Nd4InSbS9
Forbidden gap: 2.12 eV

Nd4(GeS4)3
Forbidden gap: 2.62 eV